Experimental results

Measurements on Ca(B(OH)4)2(H2O)2 (hexahydroborite) yield a density of 1.9 g/cm³. By experiment, one obtains for KAl3Si3O10(OH)2 (muscovite, specific gravity, rounded) a density of 2.7 g/cm³. By experiment, one obtains for Hg3Se2Br2 (orthorhombic, calculated from X-ray cell) a density of 7.6 g/cm³. By experiment, one obtains for Nb (298 K) a density of 8.6 g/cm³. By experiment, one obtains for (NH4)2CrO4 (285 K) a density of 1.9 g/cm³. By experiment, one obtains for GdI3 (Ce-doped) a density of 5.2 g/cm³. By experiment, one obtains for TiO2 (P42/mnm, rutile, specific gravity of natural gem) a density of 4.3 g/cm³. Measurements on Na yield a density of 0.94 g/cm³. By experiment, one obtains for Al6Si2O13 (Pbam, mullite, X-ray density, phase in fly ash sintered at 1100 C) a density of 3.2 g/cm³. By experiment, one obtains for Au (Fm-3m) a density of 19 g/cm³. Measurements on TbBr3 (R-3, FeCl3 type) yield a density of 4.7 g/cm³. Measurements on SiO2 (amorphous, glass fibre) yield a density of 2.2 g/cm³. By experiment, one obtains for H2O (ice, 263 K) a density of 0.92 g/cm³. Measurements on Li (298 K) yield a density of 0.53 g/cm³. Measurements on CuAsS (Pna21, lautite, calculated from X-ray cell) yield a density of 4.8 g/cm³. Measurements on VC yield a density of 5.8 g/cm³.